Measured properties

MgTiO3 (at 589 nm, geikielite, least principal value) by measurement -> refractive index 1.95
Ca5CO3(SiO4)2 (at 589 nm, α, greatest principal value) by measurement -> refractive index 1.68
CaCO3 (R-3c, at 400 nm, calcite, relative to air, along c, 293 K) by measurement -> refractive index 1.4973
NH4Al(SO4)2(H2O)12 (at 589 nm, tschernigite) by measurement -> refractive index 1.459
LiNbO3 (at 1500 nm, along c) by measurement -> refractive index 2.15
LiGaO2 (at 660 nm, greatest principal value) by measurement -> refractive index 1.7604
CsAl(SeO4)2(H2O)12 (at 589 nm, alum) by measurement -> refractive index 1.4865
Sc2O3 by measurement -> refractive index 1.99
Pd (at 590 nm) by measurement -> refractive index 1.67
HgCl2 (at 589 nm, rhombic) by measurement -> refractive index 1.859
Pb9Cu8Ag3Cl21(OH)16(H2O)1 (at 589 nm, boleite, single value) by measurement -> refractive index 2.04
Ca3Ga2(SiO4)3 (at 589 nm) by measurement -> refractive index 1.771
SiO2 (amorphous, film, at 633 nm) by measurement -> refractive index 1.465
InAs (F-43m, zincblende, 300 K) by measurement -> refractive index 3.52
Ca4Al6O12F2 (at 589 nm, hexagonal, in the basal plane) by measurement -> refractive index 1.628
Au (film, at 600 nm, thick annealed film) by measurement -> refractive index 0.23
SiO2 (amorphous, at 488 nm, glass) by measurement -> refractive index 1.463
BaMgF4 (at 530 nm, least principal value) by measurement -> refractive index 1.45
Pb2CO3Cl2 (at 589 nm, along c) by measurement -> refractive index 2.145
Sr0.25Ba0.75Nb2O6 (at 633 nm, tungsten bronze, along c) by measurement -> refractive index 2.2596
Au (at 633 nm) by measurement -> refractive index 0.17
Mg2B2O5(H2O) (at 589 nm, ascharite, middle principal value) by measurement -> refractive index 1.64
NH4ClO4 (Pnma, at 589 nm, orthorhombic, H0_2, middle principal value) by measurement -> refractive index 1.4828
CaNd2(UO2)(CO3)4(OH)2(H2O)6 (at 589 nm, shabaite-(Nd), greatest principal value) by measurement -> refractive index 1.6
S (at 589 nm, orthorhombic, anisotropic crystal) by measurement -> refractive index 2.04
RbH2PO4 (at 435.8 nm, along c, 298 K) by measurement -> refractive index 1.4857
SiO2 (at 589 nm, β-quartz, along c) by measurement -> refractive index 1.5405
Zn0.5Mg0.5Ga2O4 (Fd-3m, at 300 nm, spinel) by measurement -> refractive index 2.013
AlO(OH) (at 589 nm, boehmite, middle principal value) by measurement -> refractive index 1.645
CaSiO3 (at 589 nm, wollastonite (β), greatest principal value) by measurement -> refractive index 1.631
LiYF4 (high-frequency electronic limit, n infinity, in the basal plane) by measurement -> refractive index 1.447
Pb (at 650 nm) by measurement -> refractive index 2.76